Task: give the experimental result for KBr (intrinsic, high-temperature region, for K).
Answer: activation energy of ionic conduction 2.03 eV

Task: give the experimental result for (ZrO2)0.92(Y2O3)0.08 (ceramic, total grain plus grain-boundary, conventionally sintered 1450 C without dwell, for O).
Answer: activation energy of ionic conduction 0.88 eV

Task: give the experimental result for Li2GeS3 (amorphous, glass, dc conductivity, for Li).
Answer: activation energy of ionic conduction 0.51 eV

Q: What activation energy of ionic conduction has been measured for CaSn2F6 (powder, pressed powder, mixed conductor with fluoride transport number 0.50, for F)?
A: 0.64 eV.

Task: give the experimental result for NaCl (intrinsic, low-temperature part of stage I, unannealed, for Na).
Answer: activation energy of ionic conduction 1.78 eV

Task: give the experimental result for Cu1.96Te (above the 350 °C phase transition, from ln(sigma T), for Cu).
Answer: activation energy of ionic conduction 0.2 eV

Task: give the experimental result for Ce0.8Gd0.2O1.9 (Fm-3m, ceramic, fluorite, for O).
Answer: activation energy of ionic conduction 0.78 eV

Q: What activation energy of ionic conduction has been measured for LiBO2 (amorphous, film, quasi-flash evaporated film, for Li)?
A: 0.64 eV.

Q: What activation energy of ionic conduction has been measured for CaMg(CO3)2 (dolomite, extrinsic)?
A: 0.75 eV.

Task: give the experimental result for Li14Zn(GeO4)4 (Pnma, LISICON, for Li).
Answer: activation energy of ionic conduction 0.5 eV

Q: What activation energy of ionic conduction has been measured for BaBr2 (663 to 1023 K)?
A: 0.41 eV.

Q: What activation energy of ionic conduction has been measured for La0.8Sr0.2MnO3 (oxygen-nonstoichiometric, oxide-ion part, for O)?
A: 2.81 eV.

Task: give the experimental result for ZrO2 (ceramic, above the break at 750 C, in air, for O, 1023 to 1273 K).
Answer: activation energy of ionic conduction 1.19 eV

Task: give the experimental result for LiF (intrinsic).
Answer: activation energy of ionic conduction 1.99 eV

Task: give the experimental result for Bi2O3 (δ (defect fluorite), approximate value, high-temperature phase above 729 C, for O).
Answer: activation energy of ionic conduction 0.4 eV

Q: What activation energy of ionic conduction has been measured for AgCl (low-temperature region)?
A: 0.1873 eV.

Task: give the experimental result for (ZrO2)0.88(CaO)0.12 (for O).
Answer: activation energy of ionic conduction 1.1 eV

Task: give the experimental result for CsF (Fm-3m, NaCl structure, 823 to 930 K).
Answer: activation energy of ionic conduction 1.55 eV

Q: What activation energy of ionic conduction has been measured for Li3PS4 (β, crystalline, synthesised in THF, for Li)?
A: 0.356 eV.

Task: give the experimental result for SrCl2 (653 to 933 K).
Answer: activation energy of ionic conduction 1.25 eV

Task: give the experimental result for Li5BiO4 (amorphous, glass, for Li, 298 to 503 K).
Answer: activation energy of ionic conduction 0.48 eV

Task: give the experimental result for CsCl (β, 523 to 753 K).
Answer: activation energy of ionic conduction 1.33 eV

Q: What activation energy of ionic conduction has been measured for Li3PS4 (amorphous, ball-milled glass, for Li)?
A: 0.35 eV.

Task: give the experimental result for Li1.3Al0.3Ti1.7(PO4)3 (NASICON, crystalline, for Li).
Answer: activation energy of ionic conduction 0.38 eV

Task: give the experimental result for Li7P3S11 (P-1, triclinic, glass-ceramic, amorphous phase surrounds crystalline domains, for Li).
Answer: activation energy of ionic conduction 0.187 eV

Q: What activation energy of ionic conduction has been measured for La1.90Ca0.10Ce1.5Zr0.5O7 (protonic, wet air (pH2O 0.025 bar), at or below 500 C, oxygen content nominal, for H)?
A: 0.98 eV.

Q: What activation energy of ionic conduction has been measured for NaBr (Fm-3m, NaCl structure, from conductivity times T, 613 to 723 K)?
A: 0.8 eV.

Task: give the experimental result for LiAl11O17 (β-alumina, for Li).
Answer: activation energy of ionic conduction 0.24 eV

Task: give the experimental result for Ag1.85Hg0.4Te0.65I1.35 (for Ag).
Answer: activation energy of ionic conduction 0.15 eV

Task: give the experimental result for Ag2S (above 170 C, for Ag).
Answer: activation energy of ionic conduction 0.05 eV

Q: What activation energy of ionic conduction has been measured for LiI (extrinsic, low-temperature range, 303 to 423 K)?
A: 0.36 eV.

Q: What activation energy of ionic conduction has been measured for Ag2S (for Ag, 473 K)?
A: 0.1 eV.